Band gap
- CeMgZn2: 0 eV
- Mg10Ir19B16: 0 eV